Reported measurements

Ga2Gd (congruent) | experimental | melting point 1400 °C
Pd0.772Cu0.228 | experimental | melting point 1380 °C
MgAl2O4 (cubic) | experimental | melting point 2140 °C
Nb3Sn (Pm-3n, A15) | experimental | melting point 2130 °C